Experiment gives LiNbO3 (at 633 nm, 3m, r22, clamped) a Pockels coefficient of 3.4 pm/V.
Experiment gives RbTiOPO4 (at 633 nm, r23) a Pockels coefficient of 15 pm/V.
Experiment gives KTiOAsO4 (r13, clamped) a Pockels coefficient of 15 pm/V.
Experiments find that LiNbO3 (at 632.8 nm, r22, unclamped, at 1 kHz, Li/(Li+Nb) = 48.51%) has a Pockels coefficient of 6.07 pm/V.
Experiments find that LiTaO3 (at 630 nm, r33, clamped) has a Pockels coefficient of 27 pm/V.
Experiments find that Li2B4O7 (at 633 nm, tetragonal, r13, unclamped) has a Pockels coefficient of 3.74 pm/V.
Experiment gives Ca2Nb2O7 (at 632.8 nm, monoclinic, r12, clamped) a Pockels coefficient of 6.7 pm/V.
Experiments find that LiNbO3 (at 500 nm, r33) has a Pockels coefficient of 30 pm/V.
Experiments find that AgGaS2 (at 633 nm, tetragonal (-42m), r63) has a Pockels coefficient of 3 pm/V.
Experiment gives Ag3AsS3 (R3c, at 632.8 nm, proustite, r22, clamped) a Pockels coefficient of 1.07 pm/V.
Experiments find that GaAs (at 1150 nm, r231 (r41), 298 K) has a Pockels coefficient of 1.4 pm/V.
Experiment gives CuBr (cubic, -43m, r41, unclamped) a Pockels coefficient of 0.85 pm/V.
Experiment gives LiNbO3 (R3c, at 633 nm, r33, unclamped, congruent composition) a Pockels coefficient of 32 pm/V.
Experiment gives LiNbO3 (at 500 nm, r13) a Pockels coefficient of 8.6 pm/V.
Experiment gives CdSe (at 3390 nm, hexagonal 6mm, r33) a Pockels coefficient of 4.3 pm/V.
Experiment gives LiNbO3 (at 1320 nm, r13, unclamped, congruent, 10 mol% MgO doped) a Pockels coefficient of 10.3 pm/V.